composition & method & cohesive energy [kcal/mol] \\
\hline
Hg (solid, heat of sublimation) & experiment & 14.6 \\